Task: give the experimental result for Cu2Mg.
Answer: elastic constant C11 123 GPa

Task: give the experimental result for Pr (300 K).
Answer: elastic constant C11 49.35 GPa

Q: What elastic constant C11 has been measured for Au (cubic)?
A: 192.9 GPa.

Q: What elastic constant C11 has been measured for TlBr (cubic, 150 K)?
A: 41.39 GPa.

Q: What elastic constant C11 has been measured for S (orthorhombic, 298 K)?
A: 14.2 GPa.

Q: What elastic constant C11 has been measured for CdS (P63mc, wurtzite, 300 K)?
A: 90.7 GPa.

Task: give the experimental result for RbF (Fm-3m, NaCl type, adiabatic, 300 K).
Answer: elastic constant C11 55.09 GPa

Task: give the experimental result for Au0.9028Ni0.0972 (Fm-3m, A1, adiabatic, 298 K).
Answer: elastic constant C11 192.3 GPa

Q: What elastic constant C11 has been measured for AgGaS2?
A: 87.9 GPa.

Q: What elastic constant C11 has been measured for Co2SiO4 (300 K)?
A: 307.7 GPa.

Task: give the experimental result for TeO2 (P41212, paratellurite).
Answer: elastic constant C11 56 GPa

Task: give the experimental result for SmAlO3 (orthorhombic perovskite, orthorhombic axes, Pbnm setting).
Answer: elastic constant C11 403 GPa

Task: give the experimental result for Ti0.706V0.294 (bcc).
Answer: elastic constant C11 140.02 GPa

Q: What elastic constant C11 has been measured for CaCO3 (R-3c, calcite, 298 K)?
A: 137 GPa.

Q: What elastic constant C11 has been measured for RbH2PO4?
A: 63 GPa.

Q: What elastic constant C11 has been measured for Ca(OH)2 (P-3m1, portlandite)?
A: 99.28 GPa.